## Co (at 476.8 nm, along c)
Lab-measured results
refractive index: 1.81

## SiO2 (at 589 nm, tridymite (orthorhombic), greatest principal value)
Lab-measured results
refractive index: 1.473